Laboratory data

Experiment gives LiCl (Fm-3m, rock salt, Hill average of single-crystal constants, 295 K) a transverse speed of sound of 3 km/s.
Experiment gives Na2CoGeO4 (polarised along b, along a) a transverse speed of sound of 3.2 km/s.
Experiments find that SrF2 (Fm-3m, fluorite, Hill average of single-crystal constants, 295 K) has a transverse speed of sound of 2.9 km/s.